Measured properties

(NH4)2PtCl6 (Fm-3m, I1_1 cubic) by measurement -> density 3.065 g/cm³
Cr (specific gravity relative to water) by measurement -> density 7.14 g/cm³
Fe2Mo3O8 (P63mc, kamiokite, X-ray density from cell) by measurement -> density 6.02 g/cm³
Si3N4 (α, whiskers) by measurement -> density 3.18 g/cm³
SrSeO4 by measurement -> density 4.23 g/cm³
LiMnO4(H2O)3 (hexagonal, 298 K) by measurement -> density 2.06 g/cm³
Pt0.7609Ru0.2391 by measurement -> density 19.1 g/cm³
OsC (hexagonal, phase not confirmed by later work) by measurement -> density 16.25 g/cm³
NaSb by measurement -> density 4.03 g/cm³
Al(OH)3 (gibbsite, from specific gravity of mineral) by measurement -> density 2.4 g/cm³
TiB2 (ceramic, bulk density) by measurement -> density 4.5 g/cm³
ZrO2 (P21/c, monoclinic, after shock compression) by measurement -> density 5.74 g/cm³
In1.8Sb0.2Se3 (hexagonal, calculated from lattice parameters) by measurement -> density 6.02 g/cm³
AgBiS2 (matildite) by measurement -> density 7.07 g/cm³
Mo13Ge23 (P-4n2, modified TiSi2 type) by measurement -> density 8.52 g/cm³
ZnTe (300 K) by measurement -> density 5.64 g/cm³
ZrSiO4 (zircon, approximate, natural mineral) by measurement -> density 4.7 g/cm³
K2NaAlF6 (Pa-3, elpasolite, calculated from X-ray cell) by measurement -> density 3.015 g/cm³
Np (P4212, β) by measurement -> density 19.36 g/cm³
Be3Al2Si6O18 (beryl, natural aquamarine, from specific gravity) by measurement -> density 2.69 g/cm³
Ni (298 K) by measurement -> density 8.908 g/cm³
Fe2MgTi3O10 (kennedyite) by measurement -> density 4.07 g/cm³
HoLiF4 (I41/a, scheelite) by measurement -> density 5.7 g/cm³
Mn3La2(NO3)12(H2O)24 (R-3, 273 K) by measurement -> density 2.08 g/cm³